FePO4 (orthorhombic, for Fe) | experimental | quadrupole splitting 1.53 mm/s
BaFe12O19 (ceramic, M-type hexaferrite, 2b site, for Fe) | experimental | quadrupole splitting 2.31 mm/s
FeF3 (P6/mmm, hexagonal tungsten bronze, paramagnetic range, for Fe) | experimental | quadrupole splitting 0.2 mm/s
Ga2Te3 (for Te) | experimental | quadrupole splitting 4.5 mm/s
FeSb2 (Pnnm, löllingite, for Fe) | experimental | quadrupole splitting 1.281 mm/s
Ti0.915Fe0.085 (powder, β, for Fe, 1173 K) | experimental | quadrupole splitting 0.22 mm/s
Mg1.678Fe0.273Mn0.016Ca0.021Ti0.001Cr0.018Si1.982Al0.012O6 (orthopyroxene, Fe2+ at M2 site, for Fe, 300 K) | experimental | quadrupole splitting 2.1 mm/s
FeS2 (Pa-3, pyrite, natural sample, for Fe, 110 K) | experimental | quadrupole splitting 0.624 mm/s